## CaAl2Si2O8 (svyatoslavite, orthorhombic)
Measured results
unit cell: a = 8.224 Å, b = 8.606 Å, c = 4.836 Å

## NiP2 (NiP2 type, monoclinic)
Measured results
unit cell: c = 6.073 Å

## KGaGe1.37Sn0.63Se6 (monoclinic)
Measured results
unit cell: a = 7.339 Å, b = 24.064 Å, c = 7.23 Å

## CoSbS (paracostibite)
Measured results
unit cell: b = 5.952 Å, c = 11.635 Å

## Li0.5Rh2In0.5O4 (spinel, 1:1 tetrahedral cation order)
Measured results
unit cell: a = 8.605 Å

## U (Im-3m, γ, bcc, 1073 K)
Measured results
unit cell: a = 3.524 Å

## Ca5F(PO4)3 (P63/m, H5_7 type)
Measured results
unit cell: a = 9.38 Å, c = 6.89 Å

## U33Co12Ni55 (P63/mmc, MgNi2 type)
Measured results
unit cell: a = 4.963 Å, c = 16.397 Å

## Na2SO4(H2O)10 (mirabilite)
Measured results
unit cell: a = 12.82 Å, b = 10.35 Å

## Al2CuLi (T_1, hexagonal)
Measured results
unit cell: a = 4.97 Å, c = 9.35 Å

## CdS (film, hexagonal)
Measured results
unit cell: a = 4.16 Å, c = 6.75 Å

## Fe2(PO4)(OH) (wolfeite)
Measured results
unit cell: a = 12.319 Å, b = 13.23 Å, c = 9.84 Å